Values from experiment

In the laboratory, Mg2SiO4 (forsterite, 700 K) shows an elastic constant C66 of 74.6 GPa. According to lab measurements, Dy (hexagonal, 4.2 K) has an elastic constant C66 of 26.4 GPa. In the laboratory, Mg2SiO4 (wadsleyite, adiabatic, 298 K) shows an elastic constant C66 of 98 GPa. In the laboratory, TeO2 (tetragonal, 298 K) shows an elastic constant C66 of 65.9 GPa. In the laboratory, Sn (tetragonal, adiabatic, 288 K) shows an elastic constant C66 of 23.4 GPa. According to lab measurements, TiO2 (P42/mnm, rutile, adiabatic, 298 K) has an elastic constant C66 of 194.8 GPa. In the laboratory, Ga2O3 (β, 298 K) shows an elastic constant C66 of 107 GPa. According to lab measurements, Ba2NaNb5O15 (orthorhombic mm2, constant electric field) has an elastic constant C66 of 76 GPa. In the laboratory, Ga0.1Al0.9PO4 shows an elastic constant C66 of 33.29 GPa. In the laboratory, MgSiO3 (enstatite (orthorhombic)) shows an elastic constant C66 of 81.6 GPa. According to lab measurements, PbMoO4 (tetragonal, 298 K) has an elastic constant C66 of 33.7 GPa. In the laboratory, Al2SiO5 (sillimanite, 298 K) shows an elastic constant C66 of 89 GPa. According to lab measurements, In (adiabatic, 298 K) has an elastic constant C66 of 12.1 GPa. According to lab measurements, BeO (P63mc, bromellite) has an elastic constant C66 of 167 GPa. In the laboratory, Sn (tetragonal, adiabatic, 468 K) shows an elastic constant C66 of 19.8 GPa. According to lab measurements, KAlSi3O8 (microcline feldspar, 298 K) has an elastic constant C66 of 36.1 GPa. In the laboratory, GaN (P63mc, film, wurtzite, on sapphire) shows an elastic constant C66 of 115 GPa. In the laboratory, MgSiO3 (enstatite (orthorhombic pyroxene), 298 K) shows an elastic constant C66 of 81.6 GPa. In the laboratory, Mg1.86Fe0.14SiO4 (olivine, 298 K) shows an elastic constant C66 of 79 GPa. In the laboratory, GaN (P63mc, wurtzite, bulk) shows an elastic constant C66 of 123 GPa. According to lab measurements, AlPO4 (berlinite) has an elastic constant C66 of 29.4 GPa. According to lab measurements, S (α-S) has an elastic constant C66 of 4.37 GPa. According to lab measurements, Sr4KLiNb10O30 (tetragonal, 293 K) has an elastic constant C66 of 67 GPa. In the laboratory, Bi2ZnB2O7 (orthorhombic, 298 K) shows an elastic constant C66 of 49 GPa.